Ag (at 251 nm, polished surface) | measured | reflectance 34 %
Ni (film, at 600 nm, electrolytically deposited) | measured | reflectance 64.9 %
ZnFe2O4 (Fd-3m, franklinite, red light, polished section, natural mineral) | measured | reflectance 14 %
Fe (at 10600 nm, listed for 9-11 um band) | measured | reflectance 93.8 %
Ta (at 1060 nm, listed for 0.9-1.1 um band) | measured | reflectance 78.5 %
HgTe (at 480 nm, coloradoite) | measured | reflectance 36.6 %
Co (at 3000 nm, polished, near-normal incidence) | measured | reflectance 76.7 %
Pb14As6S23 (P21/m, at 640 nm, jordanite, R2, higher polarised reflectance) | measured | reflectance 39.6 %